Values from experiment

composition, source, density [g/cm³]
"Y2Co17 (P63/mmc, Th2Ni17 type, X-ray density)", experimental, 8
"MgCl2(H2O)6 (C2/m, bischofite)", experimental, 1.6